LaMg0.6667Ta0.3333O3 is characterized by a bandgap of 4.6 eV.

LaTaON2 has a bandgap of 2.0 eV.